| Compound | Bandgap (eV) |
|---|---|
| Re24Sc5 | 0 |
| ReSi2 | 0.13 |
| NbRe | 0 |
| ReSi1.75 | 0.15 |
| Re7B3 | 0 |
| ReBe22 | 0 |